According to lab measurements, Gd has a Curie temperature of 293.4 K.